Laboratory data

Q: What density has been measured for WS2 (tungstenite, hexagonal, 299 K)?
A: 7.733 g/cm³.

Task: give the experimental result for Gd (P63/mmc, hcp, 298 K).
Answer: density 7.886 g/cm³

Q: What density has been measured for Sb2Te3 (R-3m, powder, X-ray density)?
A: 6.4918 g/cm³.

Q: What density has been measured for NH4V(SO4)2(H2O)12 (alum)?
A: 1.683 g/cm³.

Q: What density has been measured for KI (Fm-3m, NaCl type)?
A: 3.12 g/cm³.

Q: What density has been measured for Ni (Fm-3m, fcc, X-ray density, 298 K)?
A: 8.9117 g/cm³.

Q: What density has been measured for MoN (hexagonal, theoretical (full) density)?
A: 9.18 g/cm³.

Q: What density has been measured for LiAlSi2O6 (spodumene, approximate specific gravity of natural mineral)?
A: 3.2 g/cm³.

Task: give the experimental result for CaMgSi2O6 (C2/c, diopside, natural, about 2% Fe).
Answer: density 3.29 g/cm³

Task: give the experimental result for CaY2Se4 (Yb3Se4 type).
Answer: density 4.47 g/cm³

Task: give the experimental result for NaAlSi2O6(H2O) (analcime, typical average for mineral).
Answer: density 2.29 g/cm³

Q: What density has been measured for RbBiGeS4 (monoclinic, calculated from X-ray cell, 153 K)?
A: 4.287 g/cm³.